{"formula": "SrTiO3 (n-type, slightly oxygen-deficient, 298 K)", "source": "experimental", "electron mobility [cm²/(V s)]": 3}
{"formula": "AgBr (photoelectrons, 298 K)", "source": "experimental", "electron mobility [cm²/(V s)]": 80}
{"formula": "Bi2Se3 (298 K)", "source": "experimental", "electron mobility [cm²/(V s)]": 600}
{"formula": "InP (film, 1e+19 carriers per cm³, Se-doped n-type LPE layer, Hall, 300 K)", "source": "experimental", "electron mobility [cm²/(V s)]": 963}
{"formula": "GaP0.8As0.2 (1.4e+18 carriers per cm³, Se doped, 125 K)", "source": "experimental", "electron mobility [cm²/(V s)]": 150}
{"formula": "In2O3 (film, 2.1e+20 carriers per cm³, reactive DC sputtered on PET)", "source": "experimental", "electron mobility [cm²/(V s)]": 29}
{"formula": "SiC (6H, Hall, 500 K)", "source": "experimental", "electron mobility [cm²/(V s)]": 70}
{"formula": "PbTe (rock salt, 300 K)", "source": "experimental", "electron mobility [cm²/(V s)]": 1730}
{"formula": "GaAs (298 K)", "source": "experimental", "electron mobility [cm²/(V s)]": 9200}
{"formula": "Hg0.782Cd0.218Te (film, 6.6e+14 carriers per cm³, n-type, Hg-annealed epilayer, Hall, 77 K)", "source": "experimental", "electron mobility [cm²/(V s)]": 94000}
{"formula": "Ga0.47In0.53As (film, 2e+15 carriers per cm³, LPE layer, 300 K)", "source": "experimental", "electron mobility [cm²/(V s)]": 13800}
{"formula": "GaAs (film, 1.4e+14 carriers per cm³, n-type, N-doped epitaxial layer, NH3 added in growth)", "source": "experimental", "electron mobility [cm²/(V s)]": 5500}
{"formula": "CdSe (hexagonal, 300 K)", "source": "experimental", "electron mobility [cm²/(V s)]": 800}
{"formula": "Ag (Hall)", "source": "experimental", "electron mobility [cm²/(V s)]": 55}
{"formula": "InSb (film, 1e+15 carriers per cm³, n-type, unintentionally doped, epitaxial on InSb, Hall, 77 K)", "source": "experimental", "electron mobility [cm²/(V s)]": 253000}
{"formula": "Cd3As2 (film, undoped 20 nm film, sheet density 7.8e11 cm-2, Hall, 3 K)", "source": "experimental", "electron mobility [cm²/(V s)]": 710}